Laboratory data

When MnCl2 (solid, below melting point, for Mn, 348 to 923 K) is measured, the effective paramagnetic moment is 5.84 μB.
Researchers measured CrBr3 (for Cr) and found that its effective paramagnetic moment is 3.84 μB.
Researchers measured LaMn0.5Ni0.5O3 (orthorhombic, average per Mn or Ni atom) and found that its effective paramagnetic moment is 3.57 μB.
When CoF3(H2O)3.5 (from Curie-Weiss fit, for Co) is measured, the effective paramagnetic moment is 4.47 μB.